Reported measurements

Researchers measured Sc0.756In0.244 (nominal Sc3In with 24.4% In; itinerant ferromagnet) and found that its Curie temperature is 6.3 K.